Reported measurements

As measured, CrSi (P213, cubic) is found to have a density of 5.4 g/cm³.
As measured, In4Cl7 is found to have a density of 3.8 g/cm³.
As measured, K2Pd(NO3)4 (P21/c) is found to have a density of 2.5 g/cm³.
As measured, Au (native gold mineral) is found to have a density of 19 g/cm³.
As measured, CaS (cubic, theoretical density) is found to have a density of 2.6 g/cm³.
Th2MnN3 (Immm, U2CrN3 type, X-ray density) was studied experimentally, and its density equals 11 g/cm³.
As measured, NaCl is found to have a density of 2.2 g/cm³.
Pb (Fm-3m, fcc, 293 K) was studied experimentally, and its density equals 11 g/cm³.
As measured, Ni (printed as relative density, 298 K) is found to have a density of 8.9 g/cm³.
CuGaS2 (I-42d) was studied experimentally, and its density equals 4.4 g/cm³.
Mg3Si2O5(OH)4 (antigorite, specific gravity) was studied experimentally, and its density equals 2.6 g/cm³.
SnI2 (monoclinic, 293 K) was studied experimentally, and its density equals 5.3 g/cm³.
Cu2FeSnS4 (I-42m, stannite, calculated from X-ray cell) was studied experimentally, and its density equals 4.5 g/cm³.
Cu (99.9% commercial copper) was studied experimentally, and its density equals 8.9 g/cm³.
As measured, NaCaB5O9(H2O)5 (P21/c, probertite) is found to have a density of 2.1 g/cm³.
S4N4 (P21/c) was studied experimentally, and its density equals 2.2 g/cm³.
Yb (Fm-3m, fcc, 298 K) was studied experimentally, and its density equals 7 g/cm³.
SnO2 (cassiterite) was studied experimentally, and its density equals 7 g/cm³.
As measured, PdBiSe (padmaite, calculated from X-ray cell) is found to have a density of 9.9 g/cm³.
Sn3SeI4 (tetragonal, calculated from X-ray cell) was studied experimentally, and its density equals 5.5 g/cm³.
U3O8 was studied experimentally, and its density equals 8.2 g/cm³.
As measured, LiAl5O8 (Fd-3m, ζ (cubic)) is found to have a density of 3.6 g/cm³.
WC (initial density of shock-wave samples) was studied experimentally, and its density equals 16 g/cm³.
As measured, Cu2O (approximate, 293 K) is found to have a density of 6 g/cm³.
SiO2 (amorphous, film, thermally grown at 1000 °C) was studied experimentally, and its density equals 2.2 g/cm³.
NaK2InAs2 (orthorhombic, calculated from X-ray cell) was studied experimentally, and its density equals 3.5 g/cm³.
As measured, Cd(H2PO4)2(H2O)2 (triclinic, 288 K) is found to have a density of 2.7 g/cm³.
Tl4SiSe4 (X-ray density) was studied experimentally, and its density equals 7.4 g/cm³.
As measured, (KSO3)2NH (monoclinic) is found to have a density of 2.5 g/cm³.
As measured, Bi2Mo3O12 (α, monoclinic) is found to have a density of 6.2 g/cm³.
As measured, Li2O2 is found to have a density of 2.3 g/cm³.
TlNO2 (298 K) was studied experimentally, and its density equals 5.7 g/cm³.